Laboratory data

compound, source, density [g/cm³]
"Ta2AlC (P63/mmc, theoretical density from lattice parameters)", experimental, 11.82
Zn6Al6(SO4)2(OH)26(H2O)5 (zincaluminite), experimental, 2.26
"Se (amorphous, red amorphous)", experimental, 4.3
Pd4Te (primitive cubic), experimental, 11.4
Al (200 K), experimental, 2.7158
Pb21Cu20Cl42(OH)40(H2O)6 (cumengeite), experimental, 4.67
"FeO(OH) (Pnma, goethite, natural mineral, given as specific gravity)", experimental, 4.28
FeCO3, experimental, 3.9
Mn (293 K), experimental, 7.45
"RbGdSiS4 (orthorhombic, calculated from X-ray cell)", experimental, 3.696
MnO2 (293 K), experimental, 4.83
Co(NO3)2(H2O)6 (298 K), experimental, 1.883
"TeCl4 (C2/c, 293 K)", experimental, 2.959
"LuCl3 (C2/m, monoclinic)", experimental, 3.98
"MgO (ceramic, hot-pressed, 99.9% dense)", experimental, 3.58
"CaF2 (Fm-3m, fluorite, natural mineral, given as specific gravity)", experimental, 3.18
"Li (specific gravity 60/60 F, 289 K)", experimental, 0.53
"Ga (Cmcm, γ, orthorhombic, metastable form, at its melting point, 237.55 K)", experimental, 6.2
"MnAl2(SO4)4(H2O)22 (P21/c, apjohnite, measured specific gravity)", experimental, 1.78
"PCl5 (P4/n, tetragonal, X-ray density)", experimental, 2.12
CuUO4(H2O)2 (vandenbrandeite), experimental, 5.03
"NiAs (niccolite, 298 K)", experimental, 7.784
"CaAl4O7 (monoclinic, theoretical density)", experimental, 2.9
"BaCoO3 (P63/mmc, BaNiO3 type)", experimental, 6.1